Reported measurements

compound	Curie temperature (measured) [K]
Fe82B18 (amorphous, film, electroless-plated)	613
Er (from antiferromagnetic phase)	20
MnSb (P63/mmc, NiAs type)	550
Fe1.4Ga0.6O3	350
ErCo1.4Fe0.6 (Fd-3m, MgCu2 type)	510
Fe2MnSi (approximate, extrapolated hyperfine field)	240
Fe7S8 (NiAs-type)	598
Ni (cubic)	628
La0.6Sr0.4MnO3	370
EuB6 (Pm-3m, upper of two ferromagnetic transitions)	15
Tb (P63/mmc, hcp, transition from ferromagnetic to antiferromagnetic spiral)	216
Fe2O3 (γ, maghemite, defective spinel)	860
Lu3Fe5O12 (Ia-3d, garnet, ferrimagnetic ordering, listed as Neel temperature)	539
Y2.4Ca0.6Fe4.7V0.3O12	540
Sn0.95Fe0.05O2 (film, composition is that of the target)	610
La0.65Ca0.3Ag0.05MnO3 (Pnma, polycrystal, orthorhombic perovskite, in 50 mT)	254
NiMnO3 (R-3)	435
Pd2MnSn (Fm-3m, Heusler)	185
CrI3 (monolayer)	45
La0.6Sr0.4MnO3 (R-3c, polycrystal, rhombohedral perovskite)	364.5
U(Fe0.7Co0.3)2 (polycrystal, Laves phase)	24
Mn2TiO4 (α)	62
Fe5Ge3 (P63/mmc, B8_2)	480
Co2MnSn	800
Eu0.95Gd0.05Se (approximate)	20
La0.8Ce0.2Fe11.4Si1.6 (on cooling, first-order transition with thermal hysteresis)	184
La0.7Sr0.3MnO3 (film, approximate, epitaxial on LaAlO3 (001))	320
Fe7S8 (monoclinic)	598
ErRh4B4 (approximate; onset of magnetic order in a reentrant superconductor)	0.98
BiMnO3	103
Pt0.992Co0.008	2.75
EuO (Fm-3m, film, rock-salt, 50 nm film, slight Eu excess suspected, 500 Oe, Brillouin function fit)	71